[measured] Nb0.357Ti0.643 (polycrystal, for Ti, 1223 to 1784 K): activation energy of diffusion = 247.1 kJ/mol
[measured] Al0.47Li0.50Ag0.03 (for Li, 300 to 419 K): activation energy of diffusion = 6.95 kJ/mol
[measured] FeAl (Pm-3m, B2, approximate composition, for In): activation energy of diffusion = 257 kJ/mol
[measured] KCl (for K, 800 to 950 K): activation energy of diffusion = 207 kJ/mol
[measured] Al2O3 (for Am, 1473 to 1703 K): activation energy of diffusion = 565.2 kJ/mol
[measured] Ni0.802Co0.198 (57Co tracer, for Co, 853 to 1253 K): activation energy of diffusion = 259.6 kJ/mol
[measured] Fe (α, for Fe): activation energy of diffusion = 289 kJ/mol
[measured] Co0.572Ga0.428 (polycrystal, for Ga, 1193 to 1345 K): activation energy of diffusion = 275.9 kJ/mol
[measured] Fe (Im-3m, α, for N): activation energy of diffusion = 75 kJ/mol
[measured] Ti (Im-3m, β, listed as inter-diffusion, for V, 1175 to 1816 K): activation energy of diffusion = 134.8 kJ/mol
[measured] Fe (γ, for Fe, 1348 to 1613 K): activation energy of diffusion = 283.9 kJ/mol
[measured] Ti (alpha, for Ni, along c, 877 to 1100 K): activation energy of diffusion = 137 kJ/mol
[measured] PbS (Fm-3m, halite, for Pb): activation energy of diffusion = 147 kJ/mol
[measured] Fe0.8V0.2 (α, chemical interdiffusion, for V, 1223 to 1523 K): activation energy of diffusion = 221.1 kJ/mol
[measured] Zr0.968Nb0.032 (for Nb, 1173 to 1473 K): activation energy of diffusion = 128.1 kJ/mol
[measured] Ti (polycrystal, β, for Ag, 1213 to 1923 K): activation energy of diffusion = 180 kJ/mol
[measured] Li (for Zn, 333 to 448 K): activation energy of diffusion = 54.3 kJ/mol
[measured] Pb0.657Tl0.343 (for Pb, 480 to 596 K): activation energy of diffusion = 102.7 kJ/mol
[measured] Fe0.71Ni0.29 (for Fe, 1173 to 1473 K): activation energy of diffusion = 278.4 kJ/mol
[measured] Al0.9990Si0.0010 (polycrystal, for Zn, 673 to 837 K): activation energy of diffusion = 119.5 kJ/mol
[measured] Au (for Ag): activation energy of diffusion = 169.8 kJ/mol
[measured] Cr0.143Ni0.857 (polycrystal, for Ni, 1223 to 1473 K): activation energy of diffusion = 289.3 kJ/mol
[measured] Mo (for C, 493 to 543 K): activation energy of diffusion = 115.85 kJ/mol
[measured] Al (polycrystal, for In, 673 to 873 K): activation energy of diffusion = 115.6 kJ/mol
[measured] V0.015Zr0.985 (polycrystal, for V, 1166 to 1480 K): activation energy of diffusion = 100.55 kJ/mol
[measured] V (for V, 1323 to 1823 K): activation energy of diffusion = 331.9 kJ/mol
[measured] Rb (bcc, for Rb): activation energy of diffusion = 39.3 kJ/mol
[measured] Si3N4 (P63/m, β, lattice diffusion, β with some α, for Si, 1763 to 2023 K): activation energy of diffusion = 390 kJ/mol
[measured] Li (for Au, 320 to 420 K): activation energy of diffusion = 46.1 kJ/mol
[measured] U (α, for U, 850 to 920 K): activation energy of diffusion = 168 kJ/mol
[measured] SiO2 (amorphous, vitreous silica, molecular diffusion, D = D0 T exp(-Q/RT), for O2): activation energy of diffusion = 105 kJ/mol
[measured] TiAl (P4/mmm, gamma, L1_0, for Ti, along c): activation energy of diffusion = 371 kJ/mol